Values from experiment

- Cr3Ir: superconducting temperature (lab-measured) 0.168 K
- C (film, diamond, heavily boron-doped nanocrystalline film, B/C 12800 ppm in growth gas, not pure diamond): superconducting temperature (lab-measured) 4.2 K
- Tl0.5Pb0.5Ca2Sr2Cu3O9: superconducting temperature (lab-measured) 120 K
- Ti0.99Fe0.01 (α^m (martensitic, hexagonal), midpoint of broad transition, about 1 K wide): superconducting temperature (lab-measured) 2.6 K
- TlBa2Ca2Cu3O9 (film, Tl-1223, onset, 100-125 nm film on LaAlO3): superconducting temperature (lab-measured) 103 K
- TlSr2Ca0.4Tb0.6Cu2O7: superconducting temperature (lab-measured) 62 K
- Ti0.76Nb0.22In0.02 (polycrystal, wire cold-worked from as-cast alloy): superconducting temperature (lab-measured) 6.9 K
- MgB2 (film, approximate, two-step post-annealed film with MgO precipitates): superconducting temperature (lab-measured) 35 K
- Ag1.2Mo6Se8 (hR15 (Mo6PbS8 type)): superconducting temperature (lab-measured) 5.9 K
- Ti85Nb10U5 (cold-worked wire, quenched from 950 C before final working): superconducting temperature (lab-measured) 3.85 K
- YBa1.6La0.4Cu3O7 (oxygen content nominal, slightly above 7): superconducting temperature (lab-measured) 40 K
- La1.7Er0.1Sr0.2CuO4 (onset, nominal oxygen content): superconducting temperature (lab-measured) 35 K
- Bi2Sr2Ca2Cu3O10 (approximate): superconducting temperature (lab-measured) 105 K
- Mo2C (β (hexagonal), CVD-grown two-dimensional crystal, disordered carbon sites): superconducting temperature (lab-measured) 5.2 K
- Nb3P (Ti3P type): superconducting temperature (lab-measured) 1.8 K
- Au0.65Pt0.35Te2 (P-3m1, CdI2 type): superconducting temperature (lab-measured) 4 K